Al2O3 (ceramic, at 1 MHz, 99.9% pure, translucent, 298 K) | experimental | static permittivity 10
LiNbO3 (trigonal 3m, clamped, in the basal plane) | experimental | static permittivity 43
Na2SO4(H2O)10 (at 1 kHz) | experimental | static permittivity 7.9
Ba3MgTa2O9 (ceramic, 2:1 ordered perovskite, microwave frequency (GHz)) | experimental | static permittivity 24